Values from experiment

Measurements on Sn (white, standard enthalpy of atomisation) yield a cohesive energy of 301 kJ/mol.
Measurements on Rb (standard enthalpy of vaporization to monatomic gas at 298 K, 298 K) yield a cohesive energy of 81 kJ/mol.
Measurements on Ti (enthalpy of sublimation at 25 C, 298 K) yield a cohesive energy of 469 kJ/mol.